TbMo₆Se₈ has a band gap of 0 eV. It is a metal.

OsMo has a band gap of 0 eV. It is a metal.